Experimental results

formula & method & refractive index \\
\hline
Mg2(CO3)(HBO3)(H2O)5 (at 589 nm, canavesite, greatest principal value) & experiment & 1.505 \\
NaH2PO4(H2O)2 (at 589 nm, orthorhombic, middle principal value) & experiment & 1.4628 \\
BP (at 514.5 nm, 298 K) & experiment & 3.26 \\
MgF2 (visible range) & experiment & 1.38 \\